Experimental results

compound, source, Frenkel pair formation energy [kcal/mol]
"AgBr (standard enthalpy of cation Frenkel reaction, for Ag)", measured, 29.3